CuCl (F-43m, zincblende) was studied experimentally, and its zone-centre TO phonon equals 141 cm⁻¹.

As measured, CdS (F-43m, zincblende) is found to have a zone-centre TO phonon of 246 cm⁻¹.

C (Fd-3m, diamond, relatively strain- and impurity-free) was studied experimentally, and its zone-centre TO phonon equals 1332.5 cm⁻¹.

Hg0.8Cd0.2Te (F-43m, zincblende, upper of two TO modes, 77 K) was studied experimentally, and its zone-centre TO phonon equals 150 cm⁻¹.

LiF (cubic) was studied experimentally, and its zone-centre TO phonon equals 307 cm⁻¹.

As measured, ZnS (F-43m, zincblende) is found to have a zone-centre TO phonon of 278 cm⁻¹.

InSb0.996Bi0.004 (film, InSb-like mode, approximate peak position, 298 K) was studied experimentally, and its zone-centre TO phonon equals 180 cm⁻¹.

AlN (P63mc, wurtzite, E1) was studied experimentally, and its zone-centre TO phonon equals 667 cm⁻¹.

As measured, NaCl (approximate, single infrared absorption band) is found to have a zone-centre TO phonon of 164 cm⁻¹.

As measured, Mg0.56Zn0.44O (film, cubic, higher-frequency, stronger of two TO modes) is found to have a zone-centre TO phonon of 439 cm⁻¹.

Ge (crystalline Ge) was studied experimentally, and its zone-centre TO phonon equals 300.6 cm⁻¹.

ZrO2 (Fm-3m, fluorite) was studied experimentally, and its zone-centre TO phonon equals 354 cm⁻¹.